Laboratory data

formula, source, static permittivity
"NH4H2PO4 (tetragonal, along c, 298 K)", measured, 15
"Al2O3 (at 60 Hz, 293 K)", measured, 9
"Ca5(PO4)3OH (ceramic, hydroxyapatite, at 100 kHz, sintered at 1000 C)", measured, 11
"Ba3MgTa2O9 (ceramic, perovskite, microwave, about 7 GHz)", measured, 25
"Ba(Dy0.3Bi0.2Nb0.5)O3 (ceramic, at microwave frequency)", measured, 49
"NiWO4 (5 to 500 kHz, along b, 298 K)", measured, 14
NaNbO3 (approximate value), measured, 209
"La0.39Ca0.61(Ca0.11Mg0.08Ti0.81)O3 (ceramic, at 4.7 GHz)", measured, 46
"Ba2Sr2Sm2Ti6Ta4O29 (ceramic, at microwave frequency)", measured, 114
S (principal axis III), measured, 4.6
"SiO2 (amorphous, fused silica, at 10 GHz, 573 K)", measured, 3.8
"Pb0.45Ca0.55Fe0.45Nb0.45Sn0.1O3 (ceramic, at microwave frequency)", measured, 85
"SiO2 (quartz, at 17 GHz, in the basal plane, 295 K)", measured, 4.4
"GaSb (F-43m, zincblende)", measured, 15
ZnTe, measured, 9.1
NH4H2AsO4 (along a), measured, 75
"Pb0.4Ca0.6Fe0.45Nb0.45Ti0.1O3 (ceramic, perovskite, microwave frequency)", measured, 95
"PbZn0.31Nb0.62Ti0.07O3 (eps33, stress-free, along poling direction)", measured, 3500
"Ba4.35Na1.65Nb9.65Ti0.35O30 (along a, 298 K)", measured, 206
"Sb2Se3 (approximate, at 10-16.5 GHz, 298 K)", measured, 110
"BaTiO3 (ceramic, tetragonal, poled, perpendicular to poling axis, constant stress (free), 298 K)", measured, 1440
"LiNbO3 (constant strain (clamped), along c)", measured, 29
"Ba4Nd8.3333DyTi18O54 (ceramic, at microwave frequency)", measured, 79
KI (long-wave electrical value), measured, 5.1